Values from experiment

- FeOHSO4(H2O)2 (at 589 nm, greatest principal value): refractive index (measured) 1.749
- (UO2)3(AsO4)2(H2O)12 (at 589 nm, trögerite, uniaxial sample, along c): refractive index (measured) 1.58
- Mg4(OH)2Si6O15(H2O)5 (at 589 nm, sepiolite, mineral, anisotropic): refractive index (measured) 1.52
- Si (amorphous, at 365 nm): refractive index (measured) 3.9
- CaV4O10(H2O)5 (at 589 nm, melanovanadite, least principal value): refractive index (measured) 1.73
- ZnS (at 589 nm, uniaxial crystal, in the basal plane, 298 K): refractive index (measured) 2.368
- Si (at 1550 nm, silicon-on-insulator layer): refractive index (measured) 3.48
- Na2Al12O19 (at 589 nm, along c): refractive index (measured) 1.65
- MgAl2O4 (Fd-3m, at 589 nm, spinel, natural gem): refractive index (measured) 1.71
- MnSiO3 (rhodonite, natural mineral): refractive index (measured) 1.724
- NH4H2AsO4 (at 300 nm, in the basal plane): refractive index (measured) 1.6401
- NaAl2(OH)2Si3AlO10 (at 589 nm, paragonite, middle principal value): refractive index (measured) 1.599